Reported measurements

Experiments find that Pb2CO3Cl2 (at 589 nm, phosgenite, in the basal plane) has a refractive index of 2.12.
Experiment gives Cd3Al2(GeO4)3 (at 589 nm) a refractive index of 1.908.
Experiment gives SiO2 (at 124069 nm, quartz, in the basal plane) a refractive index of 2.119.
Experiments find that Ce(NO3)4(H2O)5 (at 589 nm, middle principal value) has a refractive index of 1.59.
Experiment gives PbCO3 (at 589 nm, cerussite, single listed index) a refractive index of 2.08.
Experiments find that Al2SiO4F2 (at 589 nm, topaz, natural crystal, greatest principal value) has a refractive index of 1.6225.
Experiment gives Na2Si2O5 (at 589 nm, orthorhombic, middle principal value) a refractive index of 1.514.
Experiment gives UO2(OH)Cl(H2O) (at 589 nm, greatest principal value) a refractive index of 1.674.
Experiments find that BaMgF4 (at 1064.2 nm, least principal value, 298 K) has a refractive index of 1.4436.
Experiments find that K2SeO4 (at 486 nm, orthorhombic, greatest principal value) has a refractive index of 1.5523.
Experiments find that MoSi2 (I4/mmm, at 281.8 nm, C11b, in the basal plane) has a refractive index of 2.52.
Experiment gives K6Sm4(SO4)9(H2O)8 (C2/c, at 488 nm, monoclinic, middle principal value, 298 K) a refractive index of 1.564.
Experiments find that FeZr(PO4)2(H2O)4 (at 589 nm, greatest principal value) has a refractive index of 1.65.
Experiments find that NaI (Tl-doped) has a refractive index of 1.775.
Experiments find that Mg2.92Mn1.75Zn2.33(SO4)(OH)12(H2O)4 (at 589 nm, δ-mooreite, greatest principal value) has a refractive index of 1.585.
Experiment gives BaTiO3 (along c) a refractive index of 2.365.